Measured properties

Q: What refractive index has been measured for (NH4)2MnCl4(H2O)2 (at 589 nm, least principal value)?
A: 1.607.

Q: What refractive index has been measured for Na2WO4(H2O)2 (at 589 nm, orthorhombic)?
A: 1.5533.

Q: What refractive index has been measured for ZnTe (F-43m, zincblende)?
A: 3.

Task: give the experimental result for Na2H2P2O7(H2O)6 (at 535 nm, least principal value).
Answer: refractive index 1.4623

Q: What refractive index has been measured for KAlSi3O8 (at 589 nm, orthoclase, greatest principal value)?
A: 1.527.

Q: What refractive index has been measured for Ca3(AsO4)2(H2O)10 (P-1, at 589 nm, rauenthalite, greatest principal value)?
A: 1.57.

Task: give the experimental result for ZrSiO4 (mean index, visible light).
Answer: refractive index 1.94

Q: What refractive index has been measured for K2Cr2O7 (P21/c, at 589 nm, β, greatest principal value)?
A: 1.891.